Values from experiment

Ca2B6O11(H2O)5 (colemanite, tensor component 11, at 1 kHz, 293 K) by measurement -> static permittivity 20
Ba3MgSb2O9 (ceramic, at 5.1 GHz) by measurement -> static permittivity 21.5
CuFe2O4 (real part, at 6.6 cm wavelength, quenched from 1000 °C, 298 K) by measurement -> static permittivity 9.29
Pb0.94Sr0.05La0.01(Zr0.52Ti0.48)O3 (ceramic, perovskite, poled, free (constant stress), along poling axis, at 1 kHz, 97-98% dense) by measurement -> static permittivity 1475
Y2BaCuO5 (ceramic, microwave frequency) by measurement -> static permittivity 9.4
BaTi4O9 (ceramic, microwave frequency) by measurement -> static permittivity 38
TiO2 (P42/mnm, ceramic, rutile, microwave frequency) by measurement -> static permittivity 104
BeO (ceramic, substrate ceramic, sp gr 2.88) by measurement -> static permittivity 6.4
BaB2O4 (low frequency, in the basal plane) by measurement -> static permittivity 6.7
Ba3Zn0.2Co0.8Nb2O9 (ceramic, microwave frequency) by measurement -> static permittivity 34
CuCl by measurement -> static permittivity 7.4
BeO (ceramic, at 1 MHz, 99.5% BeO, 2.9 g/cm3, 298 K) by measurement -> static permittivity 7.1
ZrSiO4 (zircon, in the basal plane) by measurement -> static permittivity 12.8
RbI (Fm-3m, NaCl structure, at 1 MHz, 289 K) by measurement -> static permittivity 4.83
Pb(Mg0.21667Nb0.43333Ti0.35)O3 (film, randomly oriented sol-gel film, at 10 kHz) by measurement -> static permittivity 2900
Nd(Mg0.5Ti0.5)O3 (ceramic, microwave, about 9.63 GHz; 10 mol% B2O3 sintering aid, sintered at 1325 C) by measurement -> static permittivity 26.2
Li3Mg2NbO6 (ceramic, at microwave frequency) by measurement -> static permittivity 16.8
GaAs (high-resistivity, oscillator fit to measured far-infrared index, 300 K) by measurement -> static permittivity 12.8
Al2O3 (ceramic, 99.5% pure, at 1 MHz, 298 K) by measurement -> static permittivity 10.5
CuBr (F-43m, zincblende) by measurement -> static permittivity 6.5
C (diamond, high-pressure synthetic) by measurement -> static permittivity 5.7
CaEr0.5Nb0.5O3 (ceramic, microwave frequency) by measurement -> static permittivity 32
MgF2 (in the basal plane) by measurement -> static permittivity 5.44
LaAlO3 (substrate, microwave) by measurement -> static permittivity 23.4
Al2O3 (ceramic, 99.5% alumina, sintered, not fully dense, 1 kHz to 1 GHz, 298 K) by measurement -> static permittivity 9.4
Ta2O5 (film, reactively sputtered, 100-200 nm thick) by measurement -> static permittivity 26
LiIO3 (hexagonal, point group 6, in the basal plane) by measurement -> static permittivity 8
Bi0.43Pb0.57Sc0.43Ti0.57O3 (poled, free (constant stress), along [001]) by measurement -> static permittivity 3000
TiO2 (P42/mnm, ceramic, rutile, approximate, microwave, dielectric resonator material) by measurement -> static permittivity 100
SiC (4H, at 100 kHz to 1 MHz, along c, 298 K) by measurement -> static permittivity 10.32
Pb(Zn0.3333Nb0.6667)O3 (perovskite, along [111]) by measurement -> static permittivity 900
ZrSiO4 (293 K) by measurement -> static permittivity 12